Values from experiment

composition, source, work function [eV]
W ((233) face), experimental, 4.5
"Fe ((110) face, stepped surface)", experimental, 4.5
"B (β-rhombohedral, intrinsic, approximate)", experimental, 4.3
"Ni (Fm-3m, (100) face, fcc)", experimental, 4.8
As, experimental, 3.7
"K (Im-3m, film, (100) face, bcc, deposited on W(100), face not verified)", experimental, 2.1
"Ag (outgassed surface, 1198 K)", experimental, 4.1
"W (Im-3m, (110) face, bcc)", experimental, 5.2
"W ((310) face, literature value)", experimental, 4.3
Mg (average over surfaces), experimental, 3.7
In (polycrystal or average over low-index faces), experimental, 4.1
W ((134) face), experimental, 4.7
"Pd (polycrystal, from Richardson plot)", experimental, 4.9
Sn (mean of literature values), experimental, 4.4
"Sb2Se3 (film, weakly p-type)", experimental, 4.8
"Li (Im-3m, bcc (A2))", experimental, 2.7
Pb, experimental, 4.3
"Cu (film, after sintering)", experimental, 4.7
"Ta (polycrystal, Richardson plot value, fitted with A)", experimental, 4.2
"C (polycrystal, not well substantiated)", experimental, 5
Ir, experimental, 5.2
"ZnO (P63mc, wurtzite, nominal, varies with doping and surface)", experimental, 4.5
W (mean of scattered literature measurements), experimental, 4.6
Dy2O3 (apparent (Richardson) work function), experimental, 2.1
V, experimental, 4.1
"GaSb ((110) face, n-type)", experimental, 4
Cr2B (298 K), experimental, 2.6
Cr, experimental, 4.4
Ni ((100) face), experimental, 5.2
"W (Im-3m, (100) face, bcc)", experimental, 4.5
ThO2, experimental, 2.6
"Ti (anode of vacuum diode at about 470 C, sum of cathode barrier and work-function difference)", experimental, 4.3